AgPbBiSe₃ has a wider bandgap (0.48 eV) than silver(I) telluride (Ag₂Te) (0.06 eV).